Measured properties

[lab-measured] MgCr0.64Fe1.36O4 (Fd-3m, ceramic, spinel): saturation magnetisation = 0.06 T
[lab-measured] Y3Al1.25Fe3.75O12 (Ia-3d, garnet): saturation magnetisation = 0.02 T
[lab-measured] Mn5Ge3 (bulk material): saturation magnetisation = 1.3 T
[lab-measured] Fe (Im-3m, α, bcc): saturation magnetisation = 2.2 T